TmP was studied experimentally, and its density equals 7.7 g/cm³. As measured, Cu0.903Zn0.097 (Fm-3m, α (fcc)) is found to have a density of 8.8 g/cm³.